Measured properties

formula, source, resistivity [μΩ cm]
"NiAl3 (printed as conductivity, 298 K)", measured, 28.8
Ni (773 K), measured, 34.2
Cu0.674Au0.326 (293 K), measured, 12.85
"Sc (average value, 295 K)", measured, 61